Experimental results

## Nd2Sn2O7 (Fd-3m, pyrochlore)
Lab-measured results
magnetic order: antiferromagnetic

## NaMnF4 (powder, weak ferromagnetism from canting)
Lab-measured results
magnetic order: antiferromagnetic

## Ga0.949Mn0.051As (film)
Lab-measured results
magnetic order: ferromagnetic

## CeVO3 (perovskite, canted)
Lab-measured results
magnetic order: antiferromagnetic

## Ho (at low temperature)
Lab-measured results
magnetic order: ferromagnetic

## ErRh4B4 (reentrant superconductor, normal state at lowest temperature)
Lab-measured results
magnetic order: ferromagnetic

## SrLaMnO4 (K2NiF4 type)
Lab-measured results
magnetic order: antiferromagnetic

## La0.88MnO2.82 (orthorhombic (O'), A-type)
Lab-measured results
magnetic order: antiferromagnetic